Measured properties

[measured] V41Ni36Si23 (I): unit cell = a = 13.462 Å, b = 23.381 Å, c = 8.94 Å
[measured] Cu2Ge0.66Sn0.34Se3 (cubic): unit cell = a = 5.6 Å
[measured] Kr (solid, 82 K): unit cell = a = 5.69 Å
[measured] NH4Cl (Fm-3m, β, rock-salt): unit cell = a = 6.53 Å
[measured] Mn(PO3)2: unit cell = a = 9.943 Å, b = 9.144 Å, c = 4.968 Å
[measured] CdSe (F-43m, zinc blende, parallel to surface): unit cell = a = 6.078 Å
[measured] HgBa2Ca2Cu3O8 (P4/mmm, Hg-1223, nominal formula, 6% occupied extra oxygen site): unit cell = a = 3.85 Å, c = 15.95 Å
[measured] NaNbF6 (cubic, NaSbF6 type): unit cell = a = 8.28 Å
[measured] Cd2Bi2O4I2 (LiBi3O4Cl2 type): unit cell = a = 3.978 Å, c = 13.27 Å
[measured] LiCdP (F-43m, MgAgAs type): unit cell = a = 6.087 Å
[measured] Yb0.39In0.02Co2.4Fe1.6Sb12 (Im-3, powder, filled skutterudite): unit cell = a = 9.088 Å
[measured] AgInTe2 (I-42d, chalcopyrite): unit cell = a = 6.406 Å, c = 12.56 Å